Reported measurements

Q: What unit cell has been measured for Li2MnGeO4 (low-temperature Li3PO4 type)?
A: a = 6.45 Å, b = 5.48 Å, c = 5.05 Å.

Q: What unit cell has been measured for Sr10(PO4)4(SiO4)2 (P63/m, apatite)?
A: a = 9.77 Å, c = 7.32 Å.

Q: What unit cell has been measured for N(SCl)2(AlCl4) (monoclinic)?
A: a = 12.72 Å, b = 13.57 Å, c = 6.2 Å.

Task: give the experimental result for Ca(VO)Si4O10(H2O)4 (cavansite, before dehydration, Pcmn setting).
Answer: unit cell a = 9.79 Å, b = 13.64 Å, c = 9.62 Å

Task: give the experimental result for InOI (FeOCl type).
Answer: unit cell a = 4.05 Å, b = 9.49 Å, c = 3.71 Å

Q: What unit cell has been measured for RbMg(H2O)6Cl3 (perovskite, distorted perovskite, multiple cell)?
A: a = 13.3 Å, b = 6.65 Å, c = 6.62 Å.

Q: What unit cell has been measured for Cs2SO4 (orthorhombic)?
A: a = 6.26 Å, b = 10.95 Å, c = 8.24 Å.

Q: What unit cell has been measured for Ca6La2Ce2(SiO4)6 (apatite)?
A: a = 9.52 Å, c = 7 Å.